SiC (β (cubic)) was studied experimentally, and its hole mobility equals 50 cm²/(V s).
GaAs (high purity, low field, Hall, 77 K) was studied experimentally, and its hole mobility equals 9000 cm²/(V s).
Sb2Te3 (film, 2.4e+18 carriers per cm³, p-type ALD film, 298 K) was studied experimentally, and its hole mobility equals 270.5 cm²/(V s).
As measured, Hg0.79Cd0.21Te (4e+16 carriers per cm³, p-type, As doped, bulk, annealed 320 C 8 min, Hall, 77 K) is found to have a hole mobility of 200 cm²/(V s).
MoS2 (1.6e+17 carriers per cm³, p-type synthetic crystal, in the basal plane, Hall) was studied experimentally, and its hole mobility equals 20 cm²/(V s).
As measured, Cu2S (2.2e+19 carriers per cm³, p-type, undoped, 300 K) is found to have a hole mobility of 2.57 cm²/(V s).
As measured, AlSb (300 K) is found to have a hole mobility of 400 cm²/(V s).
SnS (P213, film, 5.9e+11 carriers per cm³, cubic) was studied experimentally, and its hole mobility equals 77.7 cm²/(V s).
As measured, GaN (film, 2e+16 carriers per cm³, p-type, Be-doped, approximate, Hall) is found to have a hole mobility of 25 cm²/(V s).
As measured, CdSe (P63mc, wurtzite, unintentionally doped) is found to have a hole mobility of 50 cm²/(V s).
As measured, InAs (relatively pure samples, Hall, 300 K) is found to have a hole mobility of 450 cm²/(V s).
As measured, GaP (F-43m, zinc blende, highest observed, strongly compensated sample, 298 K) is found to have a hole mobility of 150 cm²/(V s).
GaAs (film, 7.9e+15 carriers per cm³, p-type, not intentionally doped, Hall, 300 K) was studied experimentally, and its hole mobility equals 340 cm²/(V s).
As measured, PbSe is found to have a hole mobility of 700 cm²/(V s).
Cu2SnS3 (F-43m, film, 3.1e+19 carriers per cm³, cubic) was studied experimentally, and its hole mobility equals 11 cm²/(V s).
As measured, PbTe (Fm-3m, rock salt, 298 K) is found to have a hole mobility of 900 cm²/(V s).
As measured, In0.73Ga0.27As0.63P0.37 (film, 3.5e+19 carriers per cm³, p-type, Mg-doped LPE epilayer, 300 K) is found to have a hole mobility of 185 cm²/(V s).
SnTe (300 K) was studied experimentally, and its hole mobility equals 1200 cm²/(V s).
CsSb (P212121) was studied experimentally, and its hole mobility equals 100 cm²/(V s).
Si (film, 3.5e+16 carriers per cm³, Ga-doped p-type, LPE from In melt, cooled 1 C/min) was studied experimentally, and its hole mobility equals 226 cm²/(V s).
As measured, CuGaSe2 (4e+17 carriers per cm³, p-type, vacuum annealed, 300 K) is found to have a hole mobility of 60 cm²/(V s).
As measured, B (heavy-mass holes, 300 K) is found to have a hole mobility of 2 cm²/(V s).
InP (300 K) was studied experimentally, and its hole mobility equals 140 cm²/(V s).
MnO (Fm-3m, NaCl type, p-type, approximate, hopping conduction, 298 K) was studied experimentally, and its hole mobility equals 3e-05 cm²/(V s).